Reported measurements

Researchers measured Ag0.45Cu0.55I (interdiffusion, for Cu, 613 K) and found that its diffusion coefficient is 1.3e-05 cm²/s.
Researchers measured Li0.17V6O13 (perpendicular to (001) face, for Li, along perpendicular to (001), 393 K) and found that its diffusion coefficient is 4.9e-09 cm²/s.
Researchers measured Ti0.8636Zr0.1364 (bcc, impurity diffusion, for Mo, 1373 K) and found that its diffusion coefficient is 4.37e-09 cm²/s.
When Si (interstitial Cr, boron-doped p-type, for Cr, 298 K) is measured, the diffusion coefficient is 5.3e-17 cm²/s.